Values from experiment

formula	melting point (measured) [°C]
Er2S3 (P21/m, δ)	1703
Mo (polycrystal, wire or filament)	2610
MgCl2 (chloromagnesite)	712
V2C (hexagonal)	2167
PSBr2Cl	-60
Al(NO3)3(H2O)9 (orthorhombic)	73
NbBr5 (orthorhombic)	265.2
RbNbOCl4 (melting disputed, decomposition at 402 C also reported)	526
AuSb2 (aurostibite, essentially congruent)	460
CdSe (P63mc, hexagonal)	1300
NH4F (solid)	238
Pt (Fm-3m, fcc)	1750